Laboratory data

composition & method & heat of fusion [kJ/mol] \\
\hline
Na2SiO3 & experiment & 52.2 \\
Zn & experiment & 7.23 \\
Cu2S & experiment & 11 \\
H2O (ice) & experiment & 5.994 \\
TlCl (cubic) & experiment & 15.9 \\
DyCl3 (beta) & experiment & 25.52 \\
YF3 (hexagonal) & experiment & 27.9 \\
Ru (P63/mmc, hcp) & experiment & 38.8 \\
GeCl4 & experiment & 7.7 \\
CrO3 & experiment & 14 \\
Zn & experiment & 6.57 \\
PbSO4 (I) & experiment & 40 \\
TlBr & experiment & 16.4 \\
Pt & experiment & 22.21 \\
Ba(PO3)2 & experiment & 57.27 \\
CaCl2 & experiment & 28.54 \\
KCl & experiment & 26.32 \\
MgSiO3 (enthalpy term of linear Gibbs energy of fusion) & experiment & 75.3 \\
Li & experiment & 3.03 \\
V & experiment & 23.1 \\
Ti (evaluated, enthalpies extrapolated to melting point) & experiment & 14.55 \\
RbCl (cubic) & experiment & 23.7 \\
Na3AlF6 & experiment & 114.4 \\
Sr & experiment & 8.2 \\